Experimental results

According to lab measurements, DyAl3(BO3)4 (R32, huntite) has a unit cell of a = 9.3 Å, c = 7.249 Å.
According to lab measurements, Dy (α′, oC4, below -187 C) has a unit cell of a = 3.595 Å, b = 6.184 Å, c = 5.678 Å.
In the laboratory, EuB6O9(OH)3 (R3c) shows a unit cell of a = 8.419 Å, c = 20.774 Å.
In the laboratory, Pb3(OH)2(CO3)2 (hydrocerussite) shows a unit cell of a = 8.99 Å, c = 23.8 Å.
In the laboratory, BeCl2 (α' (metastable, orthorhombic body-centred, SiS2 type)) shows a unit cell of a = 10 Å, b = 5.33 Å, c = 5.27 Å.
According to lab measurements, KRuO4 (I41/a, scheelite) has a unit cell of a = 5.61 Å, c = 12.99 Å.
In the laboratory, SmRbP4O12 (monoclinic, PrNH4P4O12 type) shows a unit cell of a = 7.868 Å, b = 12.735 Å, c = 10.589 Å.
According to lab measurements, Ca6GaN5 has a unit cell of a = 6.28 Å, c = 12.2 Å.
In the laboratory, Ca2Al0.72Fe1.28O5 (orthorhombic) shows a unit cell of a = 5.583 Å, b = 14.58 Å, c = 5.374 Å.
In the laboratory, Ba5(PO4)3Cl (apatite) shows a unit cell of a = 10.26 Å, c = 7.65 Å.
According to lab measurements, ErNiGe (TiNiSi type) has a unit cell of a = 6.818 Å, b = 4.188 Å, c = 7.239 Å.
According to lab measurements, Si (P63/mmc, Si(IV), hexagonal hP4, metastable phase, 293 K) has a unit cell of a = 3.8 Å, c = 6.28 Å.